[measured] LiCdBO3 (P6/m, β, hexagonal, incongruent): melting point = 867 °C
[measured] Tl4SnS3 (tetragonal, reported as congruent): melting point = 350 °C
[measured] Si (Fd-3m, cubic): melting point = 1417 °C
[measured] ZrCl2: melting point = 727 °C
[measured] CdCl2: melting point = 567.8 °C
[measured] SeCl4 (cubic): melting point = 305 °C
[measured] BaB6: melting point = 2070 °C
[measured] SiC (beta): melting point = 2830 °C
[measured] Al2Se3 (wurtzite type): melting point = 947 °C
[measured] YbCl3(H2O)6: melting point = 154 °C
[measured] FeMnP (congruent maximum of Fe2P-Mn2P solid solution): melting point = 1385 °C
[measured] H2 (solid, triple point): melting point = -259.2 °C